formula	superconducting temperature (lab-measured) [K]
SrTiO3 (carrier-doped, not the stoichiometric insulator)	0.3
K0.33WO3 (potassium bronze)	6
Sc4Ge0.1C3 (nominal composition, germanium-stabilized scandium carbide)	8
Ta80Au20 (Pm-3n, A-15, approximate composition)	0.55
Tl2Ba2CuO6 (ceramic, 2021, face-centred pseudo-tetragonal, Cu-rich starting composition)	20
LuRh4B4 (upper end of transition width, zero pressure)	11.24
DyBa2Cu3O7 (ceramic)	92.5
Pb	7.23